Experimental results

HoMnO3 (zero applied electric field) | measured | magnetic order antiferromagnetic
Co2HfSn | measured | magnetic order ferromagnetic
BiFeO3 (R3c, rhombohedrally distorted perovskite, spatially modulated spiral spin structure) | measured | magnetic order antiferromagnetic
UPd2Al3 (ferromagnetic ab planes stacked antiferromagnetically along c) | measured | magnetic order antiferromagnetic
HoPO4 (zircon) | measured | magnetic order antiferromagnetic
CoPS3 | measured | magnetic order antiferromagnetic
NdFe4P12 (Im-3, filled skutterudite) | measured | magnetic order ferromagnetic
CeAl2 (incommensurately modulated) | measured | magnetic order antiferromagnetic
Ba2MnReO6 (B-site ordered perovskite) | measured | magnetic order ferrimagnetic
UCu2Ge2 (I4/mmm, ThCr2Si2 type, ferromagnetic between 43 and 100 K) | measured | magnetic order antiferromagnetic
NdPdSb (hexagonal) | measured | magnetic order antiferromagnetic
(NH3)Rb3C60 (powder) | measured | magnetic order antiferromagnetic
Fe3O4 (spinel) | measured | magnetic order ferrimagnetic
GdVO3 (orthorhombic) | measured | magnetic order antiferromagnetic
Zn0.9Co0.1O (film, PLD film on O-face ZnO) | measured | magnetic order antiferromagnetic
La1.2Sr1.8Mn2O7 (bilayer, 10 K) | measured | magnetic order ferromagnetic
Rb2MnBr4(H2O)2 (P-1) | measured | magnetic order antiferromagnetic
Fe (film, epitaxial (110) film on wurtzite GaN(0001), 298 K) | measured | magnetic order ferromagnetic
CoSO4 (β, 4.2 K) | measured | magnetic order antiferromagnetic
K2V3O8 | measured | magnetic order antiferromagnetic
GdBi (second kind ordering) | measured | magnetic order antiferromagnetic
Fe7Se8 (vacancy-ordered 3c or 4c superstructure) | measured | magnetic order ferrimagnetic
EuFe0.5V0.5O3 (G-type) | measured | magnetic order antiferromagnetic
Mn2Au | measured | magnetic order antiferromagnetic